Reported measurements

Task: give the experimental result for Mg (standard enthalpy of atomisation, not 0 K, 298 K).
Answer: cohesive energy 146.4 kJ/mol

Q: What cohesive energy has been measured for Pu (sublimation enthalpy to atoms at 298 K, 298 K)?
A: 364 kJ/mol.

Task: give the experimental result for Pb (enthalpy of atomisation at 298 K, not 0 K, 298 K).
Answer: cohesive energy 195.06 kJ/mol

Task: give the experimental result for Be (standard enthalpy of vaporization to monatomic gas at 298 K, 298 K).
Answer: cohesive energy 324 kJ/mol

Q: What cohesive energy has been measured for Ta (Im-3m, bcc, sublimation enthalpy at 298 K, 298 K)?
A: 782 kJ/mol.

Task: give the experimental result for Sn (enthalpy of atomisation).
Answer: cohesive energy 302 kJ/mol

Task: give the experimental result for Co (atomization enthalpy at 298 K, 298 K).
Answer: cohesive energy 425.1 kJ/mol

Task: give the experimental result for Sr (fcc, heat of atomization at 298 K, 298 K).
Answer: cohesive energy 164 kJ/mol

Task: give the experimental result for BeTe.
Answer: cohesive energy 661 kJ/mol

Q: What cohesive energy has been measured for Pb (atomisation enthalpy at 298 K, from standard state, 298 K)?
A: 195.06 kJ/mol.

Q: What cohesive energy has been measured for Rh (enthalpy of formation of monatomic gas at 298 K, 298 K)?
A: 556.5 kJ/mol.

Task: give the experimental result for Ta (atomisation enthalpy at 298 K, 298 K).
Answer: cohesive energy 782 kJ/mol

Task: give the experimental result for Mo (Im-3m, bcc, heat of sublimation).
Answer: cohesive energy 652.9 kJ/mol

Task: give the experimental result for SiC.
Answer: cohesive energy 1183 kJ/mol

Q: What cohesive energy has been measured for U (sublimation enthalpy)?
A: 530 kJ/mol.

Q: What cohesive energy has been measured for Ag (standard atomisation enthalpy at 298 K, 298 K)?
A: 284.6 kJ/mol.

Task: give the experimental result for Cu (atomisation enthalpy at 298 K, 298 K).
Answer: cohesive energy 338 kJ/mol

Q: What cohesive energy has been measured for Tb (atomization enthalpy at 298 K, not 0 K, 298 K)?
A: 388.7 kJ/mol.

Q: What cohesive energy has been measured for Bi (enthalpy of atomization from standard state, 298 K)?
A: 207 kJ/mol.

Task: give the experimental result for Ce (enthalpy of atomization from standard state, 298 K).
Answer: cohesive energy 419 kJ/mol

Task: give the experimental result for Cs (atomization enthalpy at 0 K, 0 K).
Answer: cohesive energy 78 kJ/mol

Q: What cohesive energy has been measured for Ni (standard sublimation enthalpy, 298 K)?
A: 430.1 kJ/mol.

Task: give the experimental result for Al (standard enthalpy of atomization, not 0 K).
Answer: cohesive energy 329.7 kJ/mol

Q: What cohesive energy has been measured for B (enthalpy of atomization from standard state, 298 K)?
A: 563 kJ/mol.

Q: What cohesive energy has been measured for CrO3 (298 K)?
A: 1733.6 kJ/mol.

Q: What cohesive energy has been measured for Ca (sublimation enthalpy at 25 C, 298 K)?
A: 177 kJ/mol.

Q: What cohesive energy has been measured for Re (sublimation enthalpy to monatomic gas at 298 K, 298 K)?
A: 769.9 kJ/mol.

Q: What cohesive energy has been measured for Th (standard enthalpy of atomisation from the element's standard state, not 0 K energy)?
A: 602 kJ/mol.

Task: give the experimental result for Cs (enthalpy of atomisation at 298 K, 298 K).
Answer: cohesive energy 76 kJ/mol

Task: give the experimental result for Ce (sublimation enthalpy).
Answer: cohesive energy 420 kJ/mol

Task: give the experimental result for Re (enthalpy of atomisation at 298.15 K, 298 K).
Answer: cohesive energy 778 kJ/mol

Q: What cohesive energy has been measured for Sc (heat of atomization)?
A: 375 kJ/mol.